By experiment, one obtains for Na3CaB5O10 (P-1, calculated from X-ray cell) a density of 2.429 g/cm³.
Measurements on NaBH3CN yield a density of 1.12 g/cm³.
By experiment, one obtains for ZnGa2Te4 (defect chalcopyrite or defect stannite, 298 K) a density of 5.57 g/cm³.
Measurements on Ni yield a density of 8.89 g/cm³.